Experimental results

Researchers measured NiCo2O4 (Fd-3m, powder, spinel) and found that its unit cell is a = 8.1 Å. Researchers measured In5.00Sn6.13Pb1.87Sb10.12Bi2.88Se35 (monoclinic) and found that its unit cell is a = 31.688 Å, b = 4.071 Å, c = 26.541 Å. When Ni(NH3)6(BF4)2 (Fm-3m, J1_1) is measured, the unit cell is a = 11.29 Å. When Pb0.596Ba0.404Nb2.037O6 (powder, tetragonal tungsten bronze, annealed) is measured, the unit cell is a = 12.502 Å, c = 3.961 Å. When Ni44Co6Mn40Sn10 (polycrystal, 5M-modulated martensite, 300 K) is measured, the unit cell is a = 4.407 Å, b = 5.643 Å, c = 21.69 Å. When YB66 (Fm-3c, YB66 type, metal-rich sample) is measured, the unit cell is a = 23.451 Å. When Fe2.92Ti0.08O4 (Fd-3m, inverse spinel) is measured, the unit cell is a = 8.42 Å. Researchers measured Cs3Lu(SO4)3 (R3c, rhombohedral, structure type 3) and found that its unit cell is a = 16.04 Å, c = 9.474 Å.